Values from experiment

formula & method & melting point [°C] \\
\hline
Co3Si (incongruent) & experiment & 1210 \\
Ag2Hg3 (moschellandsbergite, incongruent) & experiment & 127 \\
HCl (solid) & experiment & -116 \\
NaTbF4 (incongruent) & experiment & 790 \\
PF3 & experiment & -151 \\
AlCl3 & experiment & 190 \\
KF(H2O)2 (Pmc21, orthorhombic) & experiment & 41 \\
Al2TiO5 (approximate) & experiment & 1850 \\
K5.4Cu1.3Ta10O29 (approximate) & experiment & 1250 \\
Ti2O3 & experiment & 1800 \\
Na (Im-3m, bcc) & experiment & 98 \\
Mg2Ge (Fm-3m, antifluorite) & experiment & 1120 \\
Pt0.678Rh0.322 (solidus) & experiment & 1900 \\
Zn (approximate) & experiment & 419 \\
Cs3UF7 & experiment & 980 \\
CeGa6 (incongruent) & experiment & 453 \\
KCNS & experiment & 171 \\
KAu(CN)2 & experiment & 200 \\
PdS (tetragonal) & experiment & 950 \\
MgS & experiment & 2230 \\
LiH (Fm-3m, rock-salt, approximate value) & experiment & 680 \\
Ni3Al (Pm-3m, L1_2) & experiment & 1400 \\
SmBa2Cu3O7 (incongruent (peritectic), oxygen content 7-δ) & experiment & 1060 \\
ThC2 (tetragonal) & experiment & 2660 \\
TiN (Fm-3m, B1) & experiment & 2950 \\
Na3Bi (hexagonal) & experiment & 848 \\
HfC (film, fcc) & experiment & 3890 \\
KSCN & experiment & 177 \\
Rb & experiment & 40 \\
Nd3Se4 (I-43d, Th3P4 type) & experiment & 1750 \\
Ti3O & experiment & 1940 \\
Ag8SnSe6 (congruent) & experiment & 742 \\